Values from experiment

Experiment gives ZnO (n-type; average where reported values spread, with Ta, 300 K) a Schottky barrier for electrons of 0.3 eV.
Experiment gives GaSb (n-type, with Au, 300 K) a Schottky barrier for electrons of 0.61 eV.